Laboratory data

Measurements on CoB (orthorhombic) yield a melting point of 1460 °C.

Measurements on SiB6 (orthorhombic) yield a melting point of 1947 °C.